{"formula": "Er1.2Pr0.8Co13Fe4", "source": "measured", "Curie temperature [K]": 1170}
{"formula": "LaKMn0.8Fe0.2MoO6 (P222, powder, orthorhombic double perovskite)", "source": "measured", "Curie temperature [K]": 110}
{"formula": "Ni45Co5Mn25Ga25 (austenite, nominal composition)", "source": "measured", "Curie temperature [K]": 444}
{"formula": "CePdSb", "source": "measured", "Curie temperature [K]": 18}